Values from experiment

compound, source, unit cell
Ba2La8(SiO4)6O2 (apatite), measured, "a = 9.76 Å, c = 7.3 Å"
Mg2SnS4 (orthorhombic), measured, c = 6.226 Å
EuSO4 (barite type), measured, "a = 8.32 Å, b = 5.34 Å, c = 6.82 Å"
"Fe2.58Ti0.42O4 (Fd-3m, inverse spinel)", measured, a = 8.46 Å
FeS2 (orthorhombic), measured, "a = 4.445 Å, b = 5.425 Å, c = 3.388 Å"
Cr11Ge8, measured, "a = 13.15 Å, b = 15.75 Å, c = 4.95 Å"
Cu0.5Mn1.25Sn1.25S4 (cubic), measured, a = 10.43 Å
YOOH, measured, "a = 5.95 Å, b = 3.65 Å, c = 4.3 Å"
Rh2Ge (PbCl2 type), measured, "a = 5.44 Å, b = 7.57 Å, c = 4 Å"
"Kr (Fm-3m, fcc, 116 K)", measured, a = 5.81 Å
Cs3C60 (A15), measured, a = 11.783 Å
"YH2 (Fm-3m, fluorite, 298 K)", measured, a = 5.208 Å